Measured properties

- Al2O3 (solid metal, in H2, with Ni, 1273 K): work of adhesion (measured) 0.645 J/m²